Values from experiment

When TaBr5 is measured, the melting point is 280.2 °C.

Researchers measured PuBr3 and found that its melting point is 681 °C.

Researchers measured CdSe (P63mc, wurtzite) and found that its melting point is 1260 °C.

When PbS (rocksalt) is measured, the melting point is 1119 °C.

Researchers measured TaSi2 and found that its melting point is 2040 °C.

When Gd2S3 is measured, the melting point is 1850 °C.

Researchers measured BF3 (triple point) and found that its melting point is -128.7 °C.

When VOCl3 is measured, the melting point is -79 °C.

Researchers measured Zr0.85Y0.3O2.15 (Fm-3m, cubic zirconia, ZrO2 with 15 mol% Y2O3) and found that its melting point is 2680 °C.

Researchers measured Ca3MgSi2O8 (merwinite) and found that its melting point is 1550 °C.

When Cs2GaP3O10 is measured, the melting point is 735 °C.

Researchers measured K3Sm(SO4)3 (incongruent) and found that its melting point is 860 °C.

Researchers measured YbBr3 and found that its melting point is 940 °C.

When Cu (commercially pure) is measured, the melting point is 1083 °C.

When K2LaCl5 (congruent) is measured, the melting point is 645 °C.

Researchers measured FeCl3 and found that its melting point is 301 °C.

Researchers measured PbSnS3 (orthorhombic, reported as congruent) and found that its melting point is 730 °C.

Researchers measured SrCl2 (anhydrous) and found that its melting point is 872 °C.

Researchers measured NbCl5 (Nb2Cl10 type) and found that its melting point is 204 °C.

When Fe (rounded to nearest 10 C) is measured, the melting point is 1540 °C.

When TeI4 (in a sealed tube) is measured, the melting point is 280 °C.

When Pb5O4(SO4) (P21/c, monoclinic) is measured, the melting point is 890 °C.

When ZrC (Fm-3m, cubic, NaCl-type) is measured, the melting point is 3445 °C.

Researchers measured Na2CO3 and found that its melting point is 849 °C.

When H2S is measured, the melting point is -85.3 °C.

When HfC0.99 is measured, the melting point is 3928 °C.

Researchers measured NiO and found that its melting point is 2000 °C.

When U is measured, the melting point is 1135 °C.

Researchers measured Mo (Im-3m, bcc) and found that its melting point is 2622 °C.

Researchers measured NbC and found that its melting point is 3387 °C.

Researchers measured Ag2S (high argentite) and found that its melting point is 838 °C.

Researchers measured ReF6 (bcc) and found that its melting point is 18.5 °C.